Laboratory data

CsNiF3 (hexagonal, 298 K) by measurement -> unit cell a = 6.236 Å, c = 5.225 Å
Sr10(CrO4)3(SiO4)3F2 (P63/m, apatite) by measurement -> unit cell a = 9.9 Å, c = 7.409 Å